Values from experiment

| compound | Young's modulus [GPa], lab-measured |
|---|---|
| Cu3AsSe4 (298 K) | 70 |
| SiC (ceramic) | 406 |
| Ir (Fm-3m, fcc) | 520 |
| SiO2 (amorphous, fused silica, fiber, tensile modulus) | 69 |
| Ta2O5 (film, ion beam sputtered on Si) | 160 |
| Al (300 K) | 70.1 |
| BaTiO3 (ceramic, poled, varies with composition and fabrication) | 110 |
| BaTiO3 (ceramic, poled ceramic) | 105 |
| Au (fcc, hard-drawn metal) | 78.5 |
| Na2Fe5Si8O22(OH)2 (crocidolite, natural asbestos fibre, along fibre axis) | 190 |
| Ba (polycrystal, 298 K) | 15.88 |
| Ni3Al (Pm-3m, L1_2, 298 K) | 200 |
| SiO2 (amorphous, bulk) | 73 |
| Ni (polycrystal, >99% pure, annealed, 298 K) | 207 |
| V (Im-3m, bcc) | 127 |
| Si (along [011]) | 168.9 |
| Ir (fcc, 293 K) | 527 |
| Zr (polycrystal, wrought, reactor grade, 298 K) | 96.5 |
| ZrN (cubic, 293 K) | 397 |
| PbTiO3 (tetragonal, c domain, out-of-plane polarization, along c) | 48.3 |
| Pt | 181 |
| SiO2 (amorphous, fused silica, 298 K) | 72.7 |
| Be | 276 |
| Cu (polycrystal, annealed, commercial purity) | 130 |